Experimental results

As measured, CuInSe2 (acceptor, Cu-rich material, for In vacancy) is found to have a defect level above the valence band of 85 meV.

As measured, GaN (acceptor, typical value for p-type, for Mg) is found to have a defect level above the valence band of 160 meV.